Reported measurements

As measured, CaSO4(H2O)0.5 (298 K) is found to have a formation enthalpy of -1578 kJ/mol.

As measured, Bi2(SeO3)3 (298 K) is found to have a formation enthalpy of -1403.2 kJ/mol.

As measured, OsCl4 (P4332, cubic, 298 K) is found to have a formation enthalpy of -255 kJ/mol.

As measured, Mo2S3 (298 K) is found to have a formation enthalpy of -387 kJ/mol.

Sb2O5 (298 K) was studied experimentally, and its formation enthalpy equals -880 kJ/mol.

As measured, SiO2 (amorphous, 298.15 K) is found to have a formation enthalpy of -903.49 kJ/mol.

Zr5Si3 (hexagonal) was studied experimentally, and its formation enthalpy equals -614.2 kJ/mol.

As measured, MoCl3 (298 K) is found to have a formation enthalpy of -392.9 kJ/mol.

ZnGeP2 was studied experimentally, and its formation enthalpy equals -96.7 kJ/mol.

PdH0.6 was studied experimentally, and its formation enthalpy equals -12 kJ/mol.

As measured, BaS is found to have a formation enthalpy of -428 kJ/mol.

PbCO3 (Pnma, cerussite, 298 K) was studied experimentally, and its formation enthalpy equals -699.1 kJ/mol.

Ca3Si(OH)6(SO4)(CO3)(H2O)12 (thaumasite, 298 K) was studied experimentally, and its formation enthalpy equals -8700 kJ/mol.

Ti2O3 (298 K) was studied experimentally, and its formation enthalpy equals -1519.8 kJ/mol.

AlCu (η2) was studied experimentally, and its formation enthalpy equals -39.9 kJ/mol.

As measured, FeTiO3 (298 K) is found to have a formation enthalpy of -1207.1 kJ/mol.